Laboratory data

## Cu5AgPbS4 (at 640 nm, furutobeite, R1 polarisation)
Lab-measured results
reflectance: 35 %

## Fe1.5Cr0.2 (Pm-3m, at 700 nm, chromferide)
Lab-measured results
reflectance: 61 %

## Cr (at 4000 nm, bcc)
Lab-measured results
reflectance: 88 %

## V2TiO5 (at 470 nm, berdesinskiite, higher value of bireflectance pair)
Lab-measured results
reflectance: 19 %

## As4S (at 580 nm, duranusite, R1, lower of two polarisations)
Lab-measured results
reflectance: 30 %

## Au (at 400 nm)
Lab-measured results
reflectance: 33 %

## SnS (Pnma, at 640 nm, herzenbergite, R1, lower of two polarisations)
Lab-measured results
reflectance: 40 %

## PbS (galena, visible light)
Lab-measured results
reflectance: 43 %

## Si (at 590.4 nm)
Lab-measured results
reflectance: 36 %

## FeAsS (at 1000 nm, arsenopyrite, mean over grains, unpolarised, in air)
Lab-measured results
reflectance: 48 %

## InP (F-43m, at 413.3 nm, zincblende, calculated from measured n and k)
Lab-measured results
reflectance: 43 %

## Ag (at 1060 nm, listed for 0.9-1.1 um band)
Lab-measured results
reflectance: 96 %

## CuAuTe4 (at 400 nm, kostovite, R2, higher-reflectance polarisation)
Lab-measured results
reflectance: 54 %

## Si (amorphous, at 500 nm, typical value, varies with preparation, 298 K)
Lab-measured results
reflectance: 48 %

## PbS (Fm-3m, at 589 nm, galena)
Lab-measured results
reflectance: 42 %

## RbCr(SO4)2(H2O)12 (at 22000 nm, alum)
Lab-measured results
reflectance: 6.6 %

## Rh (at 579 nm)
Lab-measured results
reflectance: 78 %

## Cu (orange light)
Lab-measured results
reflectance: 81 %

## Cr2O3 (at 650 nm, eskolaite, in the basal plane)
Lab-measured results
reflectance: 20 %

## CaWO4 (I41/a, at 540 nm, scheelite)
Lab-measured results
reflectance: 11 %

## AgPbSbS3 (P21/c, at 400 nm, freieslebenite, R1, lower reflectance of anisotropic section)
Lab-measured results
reflectance: 40 %

## Ag (film, at 500 nm)
Lab-measured results
reflectance: 98 %

## Cu2FeSnS4 (at 600 nm, stannite, maximum)
Lab-measured results
reflectance: 29 %

## Al (Fm-3m, at 1550 nm, fcc)
Lab-measured results
reflectance: 97 %

## NiAs2 (at 546 nm, rammelsbergite, R1 vibration direction, polished section in air)
Lab-measured results
reflectance: 57 %

## Si (at 250 nm, typical value, 298 K)
Lab-measured results
reflectance: 61 %

## PdAsSe (at 650 nm, kalungaite, in air, natural mineral)
Lab-measured results
reflectance: 48 %

## Rh (film, at 1000 nm, evaporated film)
Lab-measured results
reflectance: 85 %

## Rh (film, at 10000 nm, freshly evaporated mirror coating, normal incidence)
Lab-measured results
reflectance: 98 %

## Si (at 250 nm, 298 K)
Lab-measured results
reflectance: 61 %

## Ag2ZnSnS4 (at 700 nm, pirquitasite, R1, natural Fe-bearing grain)
Lab-measured results
reflectance: 22 %

## Ag (at 619.9 nm)
Lab-measured results
reflectance: 94 %